Values from experiment

As measured, Ar (solid, isothermal, 4 K) is found to have a pressure derivative of the bulk modulus of 7.2.
LiF (isothermal) was studied experimentally, and its pressure derivative of the bulk modulus equals 4.7.
Mg2SiO4 (wadsleyite, isothermal) was studied experimentally, and its pressure derivative of the bulk modulus equals 4.3.
As measured, CsCl (Pm-3m, CsCl structure) is found to have a pressure derivative of the bulk modulus of 5.98.